Laboratory data

[measured] Bi2O3 (at 580 nm): refractive index = 2.5
[measured] Li2S2O6(H2O) (at 589 nm, greatest principal value): refractive index = 1.6
[measured] TiO2 (P42/mnm, powder, rutile, average index): refractive index = 2.7
[measured] Ge (Fd-3m, diamond, 300 K): refractive index = 4